Measured properties

- Al2O3 (ceramic, 96% purity): Young's modulus (measured) 344 GPa
- W2C (hexagonal densely packed): Young's modulus (measured) 428 GPa
- Al: Young's modulus (measured) 71.1 GPa
- Ta (bcc, 773 K): Young's modulus (measured) 172 GPa
- Zr75Cu19Al6 (amorphous, film): Young's modulus (measured) 93.5 GPa
- Al (fcc): Young's modulus (measured) 68.67 GPa
- Cu0.706Zn0.294 (polycrystal, 70/30 brass by weight, 293 K): Young's modulus (measured) 100.6 GPa
- WC: Young's modulus (measured) 677 GPa